Reported measurements

ZnO (P63mc, wurtzite, clamped (constant strain), along c) was studied experimentally, and its static permittivity equals 9.03.
As measured, AlN (P63mc, wurtzite, direction not clearly stated, 300 K) is found to have a static permittivity of 9.14.